Values from experiment

In the laboratory, CsGaGeS4 (triclinic, from X-ray cell) shows a density of 3.52 g/cm³.
In the laboratory, PbCO3 (cerussite, 298 K) shows a density of 6.6 g/cm³.
According to lab measurements, NaCa3(UO2)(CO3)3(SO4)F(H2O)10 (schroeckingerite) has a density of 2.5 g/cm³.
According to lab measurements, AsS (amorphous, specific gravity 19/19 °C, 292 K) has a density of 3.161 g/cm³.
In the laboratory, Na3Mg(CO3)2Cl (northupite) shows a density of 2.38 g/cm³.
In the laboratory, TaO2 (tetragonal, 298 K) shows a density of 10 g/cm³.
According to lab measurements, MoSe2 (P63/mmc, hexagonal) has a density of 6.9806 g/cm³.
According to lab measurements, MgSO4(H2O)7 (epsom salt) has a density of 1.7 g/cm³.
In the laboratory, Ni shows a density of 8.903 g/cm³.
According to lab measurements, Sn (α, gray, cubic, 293 K) has a density of 5.8466 g/cm³.
According to lab measurements, Mg3Cr2Al18 (Fd-3m) has a density of 2.86 g/cm³.
In the laboratory, FeNb3Se10 (P21/m) shows a density of 6.15 g/cm³.